Values from experiment

Measurements on YbRh2Si2 (I4/mmm) yield a superconducting temperature of 0.002 K. Measurements on Al (crystalline) yield a superconducting temperature of 1.2 K. By experiment, one obtains for Nb0.6Os0.4 a superconducting temperature of 1.9 K. By experiment, one obtains for Y0.5Pr0.5Ba2Cu3O7 (approximate, oxygen content nominal) a superconducting temperature of 30 K. By experiment, one obtains for YBa2Cu3O6.9 (ceramic, maximum Tc, oxygen content approximate) a superconducting temperature of 94 K. By experiment, one obtains for La1.87Sr0.13CuO4 a superconducting temperature of 31 K. By experiment, one obtains for V3Si (Pm-3n, A15) a superconducting temperature of 17 K. Measurements on Tb1.2Mo6Se8 (Chevrel phase, rhombohedral) yield a superconducting temperature of 5.7 K. Measurements on TlBa2Ca3Cu4O11 (Tl1234) yield a superconducting temperature of 123 K. By experiment, one obtains for Ca10Pt4As8(Fe1.8Pt0.2As2)5 (P4/n, whisker) a superconducting temperature of 33 K. By experiment, one obtains for SnMo6S8 (Chevrel phase) a superconducting temperature of 14 K. Measurements on Tl2Ba2CaCu2O8 (oxygen-deficient) yield a superconducting temperature of 100 K.